Experimental results

In the laboratory, Si (at doping of 1e16 cm-3, 298 K) shows an electron mobility of 1100 cm²/(V s).
In the laboratory, Mg2Sn0.8Ge0.2 (polycrystal, heavily Sb-doped n-type, Hall, 298 K) shows an electron mobility of 46.5 cm²/(V s).
In the laboratory, ZnO (5.4e+18 carriers per cm³, B-doped, n-type, Hall, 298 K) shows an electron mobility of 9.5 cm²/(V s).
In the laboratory, Al0.75Ga0.25As0.06Sb0.94 (film, 7e+16 carriers per cm³, n-type, Te-doped, MBE, Hall, 300 K) shows an electron mobility of 30 cm²/(V s).
According to lab measurements, Sb2Se3 (drift) has an electron mobility of 15 cm²/(V s).
According to lab measurements, Si (purest material, drift, 300 K) has an electron mobility of 1500 cm²/(V s).
According to lab measurements, Ba7.81Ga15.72Si29.83 (6.3e+21 carriers per cm³, 298 K) has an electron mobility of 1.67 cm²/(V s).
In the laboratory, InAs (film, heavily Si-doped thin film, sheet density 6.19e13 cm-2, Hall, 295 K) shows an electron mobility of 3620 cm²/(V s).
According to lab measurements, LiInSe2 has an electron mobility of 137 cm²/(V s).
According to lab measurements, Al0.38Ga0.62N (film, 2.9e+18 carriers per cm³, n-type, undoped, after hydrogen plasma passivation, Hall, 298 K) has an electron mobility of 5 cm²/(V s).
According to lab measurements, SiC (P63mc, film, 1e+16 carriers per cm³, 6H, n-type homoepitaxial layer, Hall, 298 K) has an electron mobility of 351 cm²/(V s).
In the laboratory, GaN (film, 6.2e+16 carriers per cm³, HVPE layer on Si-doped GaN buffer, two-layer corrected, compensated, Hall, 300 K) shows an electron mobility of 310 cm²/(V s).
In the laboratory, CdTe (impurity concentration 1e14 cm-3, 300 K) shows an electron mobility of 1000 cm²/(V s).
In the laboratory, BP (zincblende, drift, 300 K) shows an electron mobility of 120 cm²/(V s).
According to lab measurements, Ga2O3 (β, along b, Hall) has an electron mobility of 46 cm²/(V s).
In the laboratory, Ga0.47In0.53As (film, 3.2e+14 carriers per cm³, n-type, undoped LPE layer, 77 K) shows an electron mobility of 70000 cm²/(V s).
In the laboratory, ZnO (5e+17 carriers per cm³, n-type, undoped, as-grown, Bridgman growth, 298 K) shows an electron mobility of 153 cm²/(V s).
According to lab measurements, ZnP2 (α, tetragonal) has an electron mobility of 1800 cm²/(V s).
According to lab measurements, Ge (diamond, Hall, 300 K) has an electron mobility of 4500 cm²/(V s).
According to lab measurements, Al0.18Ga0.82As (film, n-type LPE layer, peak value, carriers below about 1e15 cm-3, Hall, 77 K) has an electron mobility of 24000 cm²/(V s).
According to lab measurements, GaP (298 K) has an electron mobility of 150 cm²/(V s).
According to lab measurements, YbB6 (ceramic, hot-pressed, zero porosity, single-band model, Hall, 298 K) has an electron mobility of 179.4 cm²/(V s).
In the laboratory, Te (P3121, 298 K) shows an electron mobility of 1700 cm²/(V s).
In the laboratory, Ge (highest reported, 300 K) shows an electron mobility of 3900 cm²/(V s).
In the laboratory, PrB4 (ceramic, 1.6e+22 carriers per cm³, metallic, single-band analysis, corrected for porosity, Hall, 293 K) shows an electron mobility of 9.7 cm²/(V s).
According to lab measurements, GaSb (F-43m, zincblende, 300 K) has an electron mobility of 2000 cm²/(V s).
According to lab measurements, SnO2 (approximate) has an electron mobility of 260 cm²/(V s).
According to lab measurements, Si (low doping, low electric field, 300 K) has an electron mobility of 1500 cm²/(V s).
In the laboratory, InSb (F-43m, zincblende, highest reported value, Hall, 300 K) shows an electron mobility of 77000 cm²/(V s).
In the laboratory, ZnO shows an electron mobility of 196 cm²/(V s).
According to lab measurements, PbS (intrinsic, 298 K) has an electron mobility of 800 cm²/(V s).
In the laboratory, SiO2 (amorphous, low-field, fused quartz, drift) shows an electron mobility of 21 cm²/(V s).